Band gap
- La3TaO7: 4.6 eV
- erbium manganite (ErMnO3): 1.6 eV